As measured, Al2O3 (ceramic) is found to have a shear modulus of 165 GPa.
Mg2SiO4 (polycrystal, β, 298 K) was studied experimentally, and its shear modulus equals 108 GPa.
Zr (P63/mmc, α (hcp)) was studied experimentally, and its shear modulus equals 36 GPa.
As measured, Al2O3 (ceramic, 99.5% purity, 298 K) is found to have a shear modulus of 152 GPa.
KAl3Si3O10(OH)2 (muscovite, aggregate average from single-crystal constants, 298 K) was studied experimentally, and its shear modulus equals 35 GPa.
As measured, RbF (Fm-3m, rock salt, Hill average from single-crystal constants, 300 K) is found to have a shear modulus of 13 GPa.
As measured, KAl3Si3O10(OH)2 (muscovite) is found to have a shear modulus of 32 GPa.
(ZrO2)0.88(Y2O3)0.12 (Fm-3m, fluorite, Hill average from single-crystal constants, 298 K) was studied experimentally, and its shear modulus equals 94 GPa.
Cu (minimum over directions, along [111]) was studied experimentally, and its shear modulus equals 30 GPa.
As measured, Al is found to have a shear modulus of 25 GPa.
As measured, AlPO4 (α-quartz type, Hill average from single-crystal constants, 298 K) is found to have a shear modulus of 33 GPa.
TiC (Fm-3m, rock salt) was studied experimentally, and its shear modulus equals 172 GPa.
As measured, Mo (298 K) is found to have a shear modulus of 122 GPa.
Tb (300 K) was studied experimentally, and its shear modulus equals 22 GPa.
As measured, Zr is found to have a shear modulus of 37 GPa.
As measured, Zn is found to have a shear modulus of 38 GPa.
As measured, KAl3Si3O10(OH)2 (muscovite, 298 K) is found to have a shear modulus of 35 GPa.
As measured, Ge (isotropic average) is found to have a shear modulus of 56 GPa.
HfN (Fm-3m, rock salt) was studied experimentally, and its shear modulus equals 174 GPa.
As measured, Mo is found to have a shear modulus of 126 GPa.
As measured, ScAlO3 (perovskite, isotropic aggregate value) is found to have a shear modulus of 140 GPa.
KCl (Fm-3m, rock salt, Hill average from single-crystal elastic constants, 298 K) was studied experimentally, and its shear modulus equals 9.5 GPa.
Ca3Al2(SiO4)3 (Ia-3d, grossular garnet, isotropic average, 1300 K) was studied experimentally, and its shear modulus equals 93 GPa.
Ti2AlC (polycrystal, 298 K) was studied experimentally, and its shear modulus equals 119 GPa.
Cu (annealed, 298 K) was studied experimentally, and its shear modulus equals 46 GPa.
As measured, Mo (Hill average from single-crystal stiffnesses, 500 K) is found to have a shear modulus of 119 GPa.
Ag (Fm-3m, fcc, 300 K) was studied experimentally, and its shear modulus equals 27 GPa.
SiO2 (quartz, for shear mode of quartz microbalance plate, not isotropic average) was studied experimentally, and its shear modulus equals 29 GPa.
Ni (293 K) was studied experimentally, and its shear modulus equals 77 GPa.
Te (P3121) was studied experimentally, and its shear modulus equals 16 GPa.
KCl (Hill average of single-crystal elastic constants, 298 K) was studied experimentally, and its shear modulus equals 9.4 GPa.
As measured, Dy (hcp) is found to have a shear modulus of 25 GPa.